Values from experiment

Mg (near room temperature) was studied experimentally, and its heat capacity equals 24.89 J/(mol K).
As measured, Ga is found to have a heat capacity of 26.2 J/(mol K).
As measured, Si (listed as cv, 300 K) is found to have a heat capacity of 19.9 J/(mol K).
Ce (298.15 K) was studied experimentally, and its heat capacity equals 27.11 J/(mol K).
As measured, YbCl3(H2O)6 (298 K) is found to have a heat capacity of 341 J/(mol K).
S (monoclinic, 298.15 K) was studied experimentally, and its heat capacity equals 23.64 J/(mol K).
Ru (298.15 K) was studied experimentally, and its heat capacity equals 23.705 J/(mol K).
As measured, Ni (298.15 K) is found to have a heat capacity of 25.77 J/(mol K).
KAl3Si3O10(OH)2 (298.15 K) was studied experimentally, and its heat capacity equals 326.1 J/(mol K).
As measured, CaSO4(H2O)2 (gypsum, mean over 0-100 C, 273 to 373 K) is found to have a heat capacity of 186 J/(mol K).
As measured, BaCl2(H2O) (Pnma, 298 K) is found to have a heat capacity of 117.9 J/(mol K).
As measured, Hg2I2 is found to have a heat capacity of 108 J/(mol K).
As measured, Mn3O4 (I41/amd, hausmannite, 298 K) is found to have a heat capacity of 139.66 J/(mol K).
S (rhombic, 298 K) was studied experimentally, and its heat capacity equals 22.75 J/(mol K).
As measured, CsCl (Pm-3m, CsCl structure, 299 K) is found to have a heat capacity of 52.46 J/(mol K).
As measured, Cu (typical value, moderate temperatures) is found to have a heat capacity of 24 J/(mol K).
As measured, AgI is found to have a heat capacity of 60.6 J/(mol K).
As measured, Al (typical value, moderate temperatures) is found to have a heat capacity of 24.8 J/(mol K).
NiO (298 K) was studied experimentally, and its heat capacity equals 44.34 J/(mol K).
As measured, In (mean over the temperature range, 273 to 373 K) is found to have a heat capacity of 27.4 J/(mol K).
As measured, Bi (at STP) is found to have a heat capacity of 26.3 J/(mol K).
Ho (298 K) was studied experimentally, and its heat capacity equals 27.15 J/(mol K).
As measured, MgO is found to have a heat capacity of 35.8 J/(mol K).
In (tetragonal, 298 K) was studied experimentally, and its heat capacity equals 26.8 J/(mol K).